Some typical values of the band-gap energy are 0 eV for CaIrSi₃ and 3.5 eV for calcium titanium oxide.